{"formula": "Nb0.757Ga0.243 (Pm-3n, A15, quenched from 1740 C, then annealed below 700 C to increase order)", "source": "experimental", "superconducting temperature [K]": 20.7}
{"formula": "MgB2 (film, approximate, two-step post-annealed film)", "source": "experimental", "superconducting temperature [K]": 39}
{"formula": "Ba2YCu3O7 (orthorhombic 1-2-3 perovskite, transition midpoint; oxygen content printed as 6+x, O7 nominal)", "source": "experimental", "superconducting temperature [K]": 94}
{"formula": "Nb3Al (arc-melted, not annealed)", "source": "experimental", "superconducting temperature [K]": 17.3}
{"formula": "Ta0.855Nb0.855Hf0.43Zr0.43Ti0.43 (Im-3m, film, bcc)", "source": "experimental", "superconducting temperature [K]": 6.8}
{"formula": "V3Si (film, diffusion coating on vanadium wire, optimum conditions)", "source": "experimental", "superconducting temperature [K]": 17}
{"formula": "TbFeAsO0.9F0.1 (P4/nmm, ZrCuSiAs type, F content approximate)", "source": "experimental", "superconducting temperature [K]": 51}
{"formula": "CoSb (monolayer, FeSe type, monolayer film on SrTiO3 substrate)", "source": "experimental", "superconducting temperature [K]": 14}
{"formula": "Bi2Sr2CaCu2O8 (Bi2212, carrier overdoped; ideal formula)", "source": "experimental", "superconducting temperature [K]": 71}
{"formula": "PuCoGa5 (P4/mmm, HoCoGa5 type)", "source": "experimental", "superconducting temperature [K]": 18}
{"formula": "Pt0.5W0.5 (Fm-3m, A1)", "source": "experimental", "superconducting temperature [K]": 1.45}
{"formula": "LaPt3P (P4/nmm, antiperovskite-based tetragonal)", "source": "experimental", "superconducting temperature [K]": 1.5}
{"formula": "SrFe2As2 (film, 100 nm epitaxial film after 4-6 h air exposure, Sr-deficient)", "source": "experimental", "superconducting temperature [K]": 25}
{"formula": "V50Os50 (Pm-3n, A15)", "source": "experimental", "superconducting temperature [K]": 5.7}
{"formula": "La1.85Ba0.15CuO4 (I4/mmm, tetragonal K2NiF4 type, resistive onset, approximate)", "source": "experimental", "superconducting temperature [K]": 35}
{"formula": "YBa2Cu3O7 (optimal oxygen content, O7-δ)", "source": "experimental", "superconducting temperature [K]": 92}
{"formula": "TlBa2Ca2Cu3O9 (Tl-1223)", "source": "experimental", "superconducting temperature [K]": 121}
{"formula": "Y0.8Pr0.2Ba2Cu3O6.76 (ceramic, orthorhombic, onset)", "source": "experimental", "superconducting temperature [K]": 70}
{"formula": "Bi2Sr2CaCu2O8 (two CuO2 layers, nominal composition)", "source": "experimental", "superconducting temperature [K]": 85}
{"formula": "La1.85Sr0.15CuO4 (K2NiF4 type, maximum Tc, composition approximate)", "source": "experimental", "superconducting temperature [K]": 37}
{"formula": "La0.8Sm0.2Co2B2", "source": "experimental", "superconducting temperature [K]": 3.6}
{"formula": "Tl2Ca2Ba2Cu3O10 (film, 0.7 um thin film, highest Tc, oxygen content not determined)", "source": "experimental", "superconducting temperature [K]": 111}
{"formula": "GeZr3 (tP32 (Ti3P))", "source": "experimental", "superconducting temperature [K]": 0.4}
{"formula": "Re0.56Nb0.11Zr0.11Hf0.11Ti0.11 (P63/mmc, hcp, onset)", "source": "experimental", "superconducting temperature [K]": 4.3}
{"formula": "SN (P21/c, polymeric (SN)x, monoclinic, best crystals, resistivity ratio about 250)", "source": "experimental", "superconducting temperature [K]": 0.35}
{"formula": "MoNiP (P-62m, polycrystal, Fe2P type, prepared at 4 GPa)", "source": "experimental", "superconducting temperature [K]": 15.5}
{"formula": "YBa2Cu3O6.35 (underdoped, annealed at room temperature after quenching; oxygen content set from literature comparison)", "source": "experimental", "superconducting temperature [K]": 13.5}
{"formula": "(V0.914Zr0.086)3Ga (Pm-3n, Cr3Si type)", "source": "experimental", "superconducting temperature [K]": 9.9}
{"formula": "HgBa2CuO4 (P4/mmm, tetragonal, oxygen content 4+delta)", "source": "experimental", "superconducting temperature [K]": 94}
{"formula": "Eu1.88Ce0.12Cu0.99Ni0.01O4 (onset)", "source": "experimental", "superconducting temperature [K]": 4}
{"formula": "Tl0.5Pb0.5Sr2Ca2Cu3O9", "source": "experimental", "superconducting temperature [K]": 118}
{"formula": "Ni30Zr70 (amorphous, metallic glass)", "source": "experimental", "superconducting temperature [K]": 2.9}